{"formula": "Bi2PdO4 (P4/ncc, tetragonal, Bi2CuO4 type)", "source": "experimental", "unit cell": "a = 8.61 Å"}
{"formula": "Li2SrSiO4 (P3121)", "source": "experimental", "unit cell": "a = 5.02 Å, c = 12.46 Å"}